Measured properties

Zn0.7Mg0.3TiO3 (ceramic, microwave frequency) | experimental | static permittivity 15.7
Pb0.95Sr0.05(Zr0.52Ti0.44Ni0.04)O3 (ceramic, eps33 at constant stress, along poling axis, along c) | experimental | static permittivity 1000
NH4H2PO4 (45° Z-cut, along c, 293 K) | experimental | static permittivity 15
ZnO (along c) | experimental | static permittivity 8.5
KI (at 2 MHz) | experimental | static permittivity 4.94
CdS (constant strain (clamped), along c) | experimental | static permittivity 9.53
ZnSiP2 (I-42d, in the basal plane, 300 K) | experimental | static permittivity 11.7
TlPbI3 (Cmcm, CaIrO3 type) | experimental | static permittivity 35
Pr2O3 (film) | experimental | static permittivity 13
La(Mg0.5Ti0.5)O3 (ceramic, at microwave frequency, sol-gel) | experimental | static permittivity 27
LiTaO3 (clamped (constant strain), along c) | experimental | static permittivity 43
Ba4.23Na1.77Nb9.77Ti0.23O30 (along a, 298 K) | experimental | static permittivity 216
TiO2 (P42/mnm, rutile, at 10 kHz to 1 MHz, along c, 300 K) | experimental | static permittivity 170
GaAs (for shear acoustic mode, 300 K) | experimental | static permittivity 13.5
Si (low frequency, 298 K) | experimental | static permittivity 11.8
C (Fd-3m, diamond, natural type IIa, at 1 MHz) | experimental | static permittivity 5.5